Laboratory data

According to lab measurements, Fe2.4Ti0.6O4 (titanomagnetite TM60) has a unit cell of a = 8.482 Å. In the laboratory, TmRb(PO3)4 (type IV) shows a unit cell of a = 10.217 Å, b = 8.803 Å, c = 10.928 Å.